- Ag (polycrystal, freshly sputtered foil): work function (experimental) 4.3 eV
- Cr (bcc): work function (experimental) 4.37 eV